Laboratory data

composition, source, density [g/cm³]
"Zn3(AsO3)2 (Pbam, reinerite)", lab-measured, 4.27
"Pt0.826Rh0.174 (thermocouple alloy, 10 wt% Rh)", lab-measured, 20
Cu2(OH)3Cl (paratacamite), lab-measured, 3.74
"ThO2 (thorianite, cubic)", lab-measured, 9.86
Al2Si2O5(OH)4 (nacrite), lab-measured, 2.627
"Ni3Sb4O6F6 (I-43m, cubic, X-ray density)", lab-measured, 5.501
Ta2B, lab-measured, 15.24
"Rb2NaRhF6 (Fm-3m, powder, elpasolite)", lab-measured, 4.42
Mo (initial density of shock-wave samples), lab-measured, 10.2
"(SbO)2WO4 (P21212, tungstibite)", lab-measured, 6.9
Mg(OH)2, lab-measured, 2.39
"CoAsS (cobaltite, 298 K)", lab-measured, 6.28
"Co3O4 (Fd-3m, spinel)", lab-measured, 6.1
"Ge3N4 (Fd-3m, γ, spinel)", lab-measured, 6.57
"VS4 (C2/c, patronite, calculated from X-ray cell)", lab-measured, 2.83
"CaAl2Si2O8 (anorthite, triclinic, 298 K)", lab-measured, 2.762
Cu (573 K), lab-measured, 8.84
Li, lab-measured, 0.533
"SmVO3 (perovskite, from unit-cell volume)", lab-measured, 7.03
Ru2Si, lab-measured, 9.749
"Fe (rounded value, 298 K)", lab-measured, 7.9
UN (theoretical density), lab-measured, 14.3
Al2O3 (theoretical density), lab-measured, 3.99
"Pt0.678Rh0.322 (20% Rh, taken as weight percent)", lab-measured, 18.8